Reported measurements

Experiments find that SnS (film) has an optical gap of 1.4 eV. Experiments find that B (absorption fitted to 3/2 power law, first sample, right area, optical absorption edge fit) has an optical gap of 1.3 eV. Experiments find that V2O5 (orthorhombic, E parallel c, direct forbidden edge, along c) has an optical gap of 2.3 eV. Experiments find that SiC (F-43m, cubic (β), indirect exciton gap, i.e. gap minus exciton binding energy, 4.2 K) has an optical gap of 2.4 eV.